Measured properties

Experiments find that K2SO4 has a Young's modulus of 44 GPa.
Experiments find that Au (Fm-3m, fcc, cast) has a Young's modulus of 74 GPa.
Experiment gives Zn (angle as printed, along 0°) a Young's modulus of 35 GPa.
Experiment gives Al2O3 (ceramic, sample density 3.91 g/cm3) a Young's modulus of 385 GPa.
Experiments find that TiO2 (polycrystal, 298 K) has a Young's modulus of 288 GPa.
Experiments find that Rh (face-centered cubic) has a Young's modulus of 379 GPa.
Experiments find that Fe0.938Si0.062 (3.2 wt% Si, along [100], 298 K) has a Young's modulus of 120 GPa.
Experiments find that ZrSi2 (ceramic, hot pressed, grain size 20-30 um, 293 K) has a Young's modulus of 235 GPa.
Experiments find that Mo2C (hexagonal) has a Young's modulus of 544 GPa.
Experiments find that Cu (polycrystal, 298 K) has a Young's modulus of 111 GPa.
Experiments find that Nd (P63/mmc, α, double close-packed hexagonal, 300 K) has a Young's modulus of 42 GPa.
Experiment gives Al (wire or rolled, 298 K) a Young's modulus of 69 GPa.
Experiments find that NaF (polycrystal, 298 K) has a Young's modulus of 77 GPa.
Experiment gives Al (polycrystal, random orientation) a Young's modulus of 69 GPa.
Experiments find that Al2O3 (whisker) has a Young's modulus of 414 GPa.
Experiments find that ZrB2 (hexagonal, 293 K) has a Young's modulus of 490 GPa.
Experiment gives SiC (bulk material, 298 K) a Young's modulus of 476 GPa.
Experiment gives SiC (F-43m, film, 3C, undoped, 297 K) a Young's modulus of 392 GPa.
Experiment gives W (isotropic aggregate, 293 K) a Young's modulus of 411 GPa.
Experiment gives Si3N4 (ceramic, approximate typical value) a Young's modulus of 241 GPa.
Experiments find that Na0.92Ca0.08Al1.08Si2.92O8 (albite, dynamic, natural mineral, 8% anorthite) has a Young's modulus of 75 GPa.
Experiment gives Cu (220 K) a Young's modulus of 132 GPa.
Experiment gives CaZrO3 (ceramic) a Young's modulus of 180 GPa.
Experiment gives Al2O3 (R-3c, α, isotropic average) a Young's modulus of 403 GPa.
Experiments find that Al3Ti has a Young's modulus of 217 GPa.
Experiments find that Au has a Young's modulus of 72 GPa.